{"formula": "Al (film, at 9000 nm, unannealed film, 89% dense, 295 K)", "source": "experimental", "extinction coefficient": 62}
{"formula": "Al2O3 (at 330000 nm, sapphire, along c)", "source": "experimental", "extinction coefficient": 0.003}
{"formula": "Si (film, at 10000 nm, polycrystalline, P-implanted 6.0e14 cm-2, annealed, 298 K)", "source": "experimental", "extinction coefficient": 0.011}
{"formula": "InP (at 317.9 nm, 524 K)", "source": "experimental", "extinction coefficient": 1.8}
{"formula": "Sb2Se3 (amorphous, at 800 nm)", "source": "experimental", "extinction coefficient": 0.028}
{"formula": "Sn (film, at 1500 nm, white tin, 78 K)", "source": "experimental", "extinction coefficient": 8}
{"formula": "Pt (at 589 nm, electrolytic)", "source": "experimental", "extinction coefficient": 3.5}
{"formula": "AuInTe2 (I-42d, film, at 650 nm, chalcopyrite)", "source": "experimental", "extinction coefficient": 1.2}
{"formula": "Ge (at 97560 nm)", "source": "experimental", "extinction coefficient": 0.0024}
{"formula": "As30Ge10S60 (amorphous, film, at 632.8 nm, before light exposure)", "source": "experimental", "extinction coefficient": 0.003}
{"formula": "Zn (at 468 nm, 298 K)", "source": "experimental", "extinction coefficient": 3.5}
{"formula": "As2S3 (amorphous, at 488 nm, 298 K)", "source": "experimental", "extinction coefficient": 0.026}
{"formula": "Al (at 516.6 nm)", "source": "experimental", "extinction coefficient": 6.3}
{"formula": "Cr (film, at 560 nm, approximate)", "source": "experimental", "extinction coefficient": 4.4}
{"formula": "Ag6In4.4Sb61Te28.6 (film, at 780 nm, crystalline phase, 298 K)", "source": "experimental", "extinction coefficient": 4.5}
{"formula": "Cu (at 1000 nm, bulk)", "source": "experimental", "extinction coefficient": 6.9}
{"formula": "Co (at 1240 nm, along c)", "source": "experimental", "extinction coefficient": 5.9}
{"formula": "Os (at 670.2 nm)", "source": "experimental", "extinction coefficient": 1.8}
{"formula": "Pt (at 484 nm, 298 K)", "source": "experimental", "extinction coefficient": 3.5}
{"formula": "Au (at 2000 nm)", "source": "experimental", "extinction coefficient": 15}
{"formula": "Rh (at 633 nm)", "source": "experimental", "extinction coefficient": 5.6}
{"formula": "HfO2 (P21/c, film, at 630 nm, monoclinic, sputtered 120 min, 410 nm thick, includes grain scattering)", "source": "experimental", "extinction coefficient": 0.007}
{"formula": "Si (at 345.3 nm)", "source": "experimental", "extinction coefficient": 3}
{"formula": "Si (film, at 10000 nm, polycrystalline, P-implanted 5.1e15 cm-2, annealed, 298 K)", "source": "experimental", "extinction coefficient": 0.2}